Xe (solid) was studied experimentally, and its vacancy formation energy equals 0.1075 eV.
As measured, Cu (Fm-3m, fcc) is found to have a vacancy formation energy of 1.18 eV.
As measured, Pt (for Pt) is found to have a vacancy formation energy of 1.51 eV.
Cd (hcp, monovacancy) was studied experimentally, and its vacancy formation energy equals 0.47 eV.
As measured, Cd (for Cd) is found to have a vacancy formation energy of 0.39 eV.
Al (monovacancy) was studied experimentally, and its vacancy formation energy equals 0.67 eV.
As measured, Ag (Fm-3m, fcc, monovacancy, from mono- and divacancy analysis of self-diffusion) is found to have a vacancy formation energy of 1.1 eV.
As measured, In is found to have a vacancy formation energy of 0.48 eV.
NiAl (Pm-3m, B2, effective formation enthalpy) was studied experimentally, and its vacancy formation energy equals 1.5 eV.
Mg was studied experimentally, and its vacancy formation energy equals 0.89 eV.
As measured, Cu (simultaneous fit of several data sets) is found to have a vacancy formation energy of 1.28 eV.
Ag (monovacancy, formation entropy assumed 1.5k) was studied experimentally, and its vacancy formation energy equals 1.09 eV.
As measured, FeAl (Pm-3m, B2, formation enthalpy) is found to have a vacancy formation energy of 0.89 eV.
Ag0.997Sb0.003 (dilute alloy, 0.3 at.% Sb, effective value) was studied experimentally, and its vacancy formation energy equals 1.1 eV.
As measured, Ge is found to have a vacancy formation energy of 1.9 eV.
Ni was studied experimentally, and its vacancy formation energy equals 1.7 eV.
As measured, Pd (fcc) is found to have a vacancy formation energy of 1.85 eV.
Cd (hcp, monovacancy) was studied experimentally, and its vacancy formation energy equals 0.42 eV.
Fe75Si25 (Fm-3m, DO3, effective value) was studied experimentally, and its vacancy formation energy equals 0.8 eV.
Ni was studied experimentally, and its vacancy formation energy equals 1.6 eV.
Ag was studied experimentally, and its vacancy formation energy equals 1.2 eV.
As measured, Ni is found to have a vacancy formation energy of 1.72 eV.
As measured, In is found to have a vacancy formation energy of 0.46 eV.
As measured, Ag (near the melting point) is found to have a vacancy formation energy of 1.09 eV.